{"formula": "SiO2 (amorphous, film, plasma-deposited, nearly stoichiometric, approximate value)", "source": "experimental", "refractive index": 1.45}
{"formula": "Fe2(SO4)3(H2O)9 (at 589 nm, coquimbite, in the basal plane)", "source": "experimental", "refractive index": 1.55}